BaCrO4 (Pnma, at 589 nm, middle principal value) was studied experimentally, and its refractive index equals 1.8.
Cs2Cr2O7 (at 589 nm, triclinic) was studied experimentally, and its refractive index equals 1.9.